Laboratory data

As measured, UO2 (Fm-3m, fluorite) is found to have a melting point of 3150 K.
As measured, HCl (solid) is found to have a melting point of 158.2 K.
As measured, ZrC is found to have a melting point of 3790 K.
As measured, Mg2SiO4 (forsterite) is found to have a melting point of 2170 K.
As measured, TiO2 is found to have a melting point of 2185 K.
Ra was studied experimentally, and its melting point equals 973.15 K.
CuAu (fcc) was studied experimentally, and its melting point equals 1184 K.
As measured, Rn (cubic) is found to have a melting point of 202.2 K.
As measured, Cu (freezing point) is found to have a melting point of 1357.8 K.
As measured, B2H6 is found to have a melting point of 108.4 K.
H2O (ice Ih) was studied experimentally, and its melting point equals 273.15 K.
As measured, Se (lowest-melting solid form) is found to have a melting point of 490.4 K.
As measured, InP is found to have a melting point of 1330 K.
SrCl2 (Fm-3m, fluorite, approximate) was studied experimentally, and its melting point equals 1146 K.
As measured, P4 (molecular P4) is found to have a melting point of 317 K.
CdSe was studied experimentally, and its melting point equals 1580 K.
As measured, Cu2ZnGeTe4 is found to have a melting point of 823 K.
ZnSnAs2 (F-43m, sphalerite, high-temperature) was studied experimentally, and its melting point equals 1050 K.
NaMgF3 was studied experimentally, and its melting point equals 1295 K.
TiBr4 was studied experimentally, and its melting point equals 311.4 K.
As measured, SiO2 (cristobalite I) is found to have a melting point of 2001 K.
As measured, SrB4O7 is found to have a melting point of 1267 K.
W (bcc) was studied experimentally, and its melting point equals 3693 K.
Cd2P2O7 was studied experimentally, and its melting point equals 1393 K.
Eu (Im-3m, bcc) was studied experimentally, and its melting point equals 1091 K.
Na2SO4 was studied experimentally, and its melting point equals 1175 K.
Ca was studied experimentally, and its melting point equals 1117 K.
Ta (99.9% purity) was studied experimentally, and its melting point equals 3250 K.
As measured, TiAl (P4/mmm, γ, L1_0, incongruent) is found to have a melting point of 1753 K.
As measured, CaPb is found to have a melting point of 1223 K.
As measured, W2C is found to have a melting point of 3140 K.
As measured, H3PO3 is found to have a melting point of 348 K.